Measured properties

When Nb is measured, the bulk modulus is 169 GPa.
When CaGeO3 (Pnma, GdFeO3-type perovskite, isothermal, from high-pressure compression) is measured, the bulk modulus is 194 GPa.
When NaCl (halite, isothermal) is measured, the bulk modulus is 26.4 GPa.
When BeO (P63mc, wurtzite, isothermal, Hill average from single-crystal constants, 298 K) is measured, the bulk modulus is 222.83 GPa.
Researchers measured KI (6-coordinate) and found that its bulk modulus is 12.2 GPa.
When MnO (Fm-3m, manganosite, isothermal) is measured, the bulk modulus is 144 GPa.
Researchers measured Ir (298 K) and found that its bulk modulus is 365.79 GPa.
When Zn3V2O8 (powder, kagome staircase, 298 K) is measured, the bulk modulus is 120 GPa.
When CaCO3 (R-3c, calcite, adiabatic, Hill average of single-crystal stiffnesses, 298 K) is measured, the bulk modulus is 76.79 GPa.
Researchers measured Mg1.8Fe0.2SiO4 (Pnma, olivine, adiabatic, anhydrous) and found that its bulk modulus is 129 GPa.
When Al2SiO5 (Pnnm, andalusite, Reuss average of single-crystal stiffnesses) is measured, the bulk modulus is 158 GPa.
Researchers measured Pt (measurement temperature between 1 and 300 K) and found that its bulk modulus is 278 GPa.